Q: What optical gap has been measured for Al2O3?
A: 8.3 eV.